Laboratory data

composition	bond length (lab-measured) [Å]
Pu (Fm-3m, fcc, for Pu-Pu)	3.3
Tm2S3 (Ia-3, θ, Mn2O3 type, for Tm-S)	2.7
KI (cation-anion distance, half the cubic cell edge, for K-I)	3.5
Np (P4212, β, for Np-Np, 586 K)	2.8
BP (for B-P)	2
CaMg(CO3)2 (R-3, dolomite, for Ca-O)	2.4
NaAlSi2O6 (jadeite, longest pair in AlO6 octahedron, for Al-O)	2
Ni55Ge45 (amorphous, for Ge-Ge, 298 K)	2.4
I2 (orthorhombic, for I-I, 293 K)	2.7
(NH4)2Cu(SO4)2(H2O)6 (water H2O(9), second H, riding-motion corrected, for O-H)	1
RbCl (Fm-3m, rock salt, for Rb-Cl)	3.3
Na4Np12F46O3 (P63/mmc, for Np-F)	2.3
CoSO4(H2O)6 (mean of six in MeO6 octahedron, for Co-O)	2.1
Sr(SnCl3)2(H2O)5 (C2/c, shortest of three bonds, for Sn-Cl)	2.6
Cd3(PO4)2 (P21/c, β', approximate mean, five-coordinated Cd, for Cd-O)	2.2
Ca0.49Mn0.50Mg0.01CO3 (kutnahorite, A site, mixed Ca/Mn occupancy, disordered, for Ca-O)	2.3